Al0.73Sc0.27N (P63mc, film, wurtzite, film on Mo/AlN/Si substrate, low-temperature branch, along c, 298 to 873 K) | experimental | linear thermal expansion coefficient 4.4 10⁻⁶/K
Ru (along c, 225 K) | experimental | linear thermal expansion coefficient 7.98 10⁻⁶/K
Cu3Au (Cu3Au I, ordered, 293 K) | experimental | linear thermal expansion coefficient 15.9 10⁻⁶/K
Be (polycrystal, commercial grade I-70) | experimental | linear thermal expansion coefficient 11.5 10⁻⁶/K
BeO (ceramic, commercial sintered ceramic) | experimental | linear thermal expansion coefficient 7.5 10⁻⁶/K
La0.8Sr0.2Fe0.8Ni0.2O3 (perovskite) | experimental | linear thermal expansion coefficient 12.8 10⁻⁶/K
Bi2Sr2CaCu2O8 (Bi2212, along c, 293 K) | experimental | linear thermal expansion coefficient 15.1 10⁻⁶/K
Fe (α, bcc, 273 to 373 K) | experimental | linear thermal expansion coefficient 11 10⁻⁶/K